## KClO4 (H0_5 type, 598 K)
Measured results
unit cell: a = 7.51 Å

## LaOCl (P4/nmm, powder, PbFCl type, 301 K)
Measured results
unit cell: a = 4.12 Å, c = 6.88 Å

## TiO2 (I41/amd, anatase)
Measured results
unit cell: a = 3.78 Å, c = 9.49 Å

## K5Fe3(SO4)6(OH)2(H2O)9 (metavoltine, artificial, water content uncertain)
Measured results
unit cell: a = 19.47 Å, c = 18.64 Å

## GeSe0.2Te0.8 (cubic, 796 K)
Measured results
unit cell: a = 5.98 Å

## CeRhSi3 (I4mm, BaNiSn3 type)
Measured results
unit cell: c = 9.74 Å

## Cs2SnI6 (Fm-3m, powder, cubic, 298 K)
Measured results
unit cell: a = 11.63 Å

## HoInAu (P-62m, powder, Fe2P type)
Measured results
unit cell: a = 7.68 Å

## Mn(H2O)6SnCl6 (S6_1)
Measured results
unit cell: a = 10.66 Å, c = 11.06 Å

## SiO2 (P42/mnm, stishovite, 296 K)
Measured results
unit cell: a = 4.18 Å

## MnSe (Fm-3m, α, B1)
Measured results
unit cell: a = 5.46 Å

## SiO2 (coesite, Al-doped, about 400 ppmw Al, 298 K)
Measured results
unit cell: a = 7.14 Å, b = 12.4 Å, c = 7.19 Å

## Sr3S(GeOS3) (orthorhombic)
Measured results
unit cell: a = 11.83 Å, b = 5.98 Å, c = 11.66 Å

## ZnTi1.5O4 (Fd-3m, spinel)
Measured results
unit cell: a = 8.39 Å

## RbAgAlF6 (CsAgFeF6 type)
Measured results
unit cell: a = 7.15 Å, b = 7.18 Å, c = 10.13 Å

## HoCrO3 (orthorhombic)
Measured results
unit cell: c = 7.54 Å

## BaO (cF8)
Measured results
unit cell: a = 5.54 Å

## In2S3 (Fd-3m, β (H1_1), modification above 300 C)
Measured results
unit cell: a = 10.74 Å

## Pd3P (Fe3C type, broad homogeneity range)
Measured results
unit cell: a = 5.17 Å, b = 5.95 Å, c = 7.45 Å

## Sc2Co21B6 (W2Cr21B6 type (tau))
Measured results
unit cell: a = 10.54 Å

## (UO2)2(SO4)2(H2O)5 (shumwayite)
Measured results
unit cell: a = 6.75 Å, b = 12.5 Å, c = 16.9 Å

## Al70Ni15Rh15 (decagonal quasicrystal, period along tenfold axis, rounded, along c)
Measured results
unit cell: c = 4 Å

## La0.825Ce0.175Fe12B6 (R-3m, SrNi12B6 type, 298 K)
Measured results
unit cell: a = 9.63 Å, c = 7.61 Å

## CsMnCl3(H2O)2 (orthorhombic)
Measured results
unit cell: a = 9.06 Å, b = 7.29 Å, c = 11.46 Å

## CeRh2As2 (P4/nmm, CaBe2Ge2 type)
Measured results
unit cell: a = 4.28 Å, c = 9.85 Å

## Tm6MnGe2S14 (hexagonal)
Measured results
unit cell: a = 9.65 Å, c = 5.84 Å

## Ca2Al(PO4)2OH (bearthite, monoclinic)
Measured results
unit cell: a = 7.23 Å

## TiO2 (brookite, 698 K)
Measured results
unit cell: a = 9.19 Å, b = 5.46 Å, c = 5.16 Å

## Al4(OH)10(SO4)(H2O)4 (felsöbányaite)
Measured results
unit cell: a = 13.03 Å, b = 10.02 Å, c = 11.12 Å

## Mg2MnO2(BO3) (pinakiolite)
Measured results
unit cell: a = 21.79 Å, b = 5.98 Å, c = 5.34 Å

## Y2BaCuO5 (orthorhombic green phase)
Measured results
unit cell: a = 7.1 Å, b = 12.2 Å, c = 5.6 Å

## MgV2O4 (Fd-3m, spinel)
Measured results
unit cell: a = 8.42 Å